Values from experiment

As measured, BSr2Ca2Cu3O9 (B-1223, synthesised under high pressure) is found to have a superconducting temperature of 75 K.
As measured, Tl0.87Ba1.4La0.6CuO4.57 (polycrystal, tetragonal, as quenched) is found to have a superconducting temperature of 42 K.
ScMo6S8 (Chevrel (PbMo6S8 type)) was studied experimentally, and its superconducting temperature equals 3.6 K.
In2Bi was studied experimentally, and its superconducting temperature equals 5.6 K.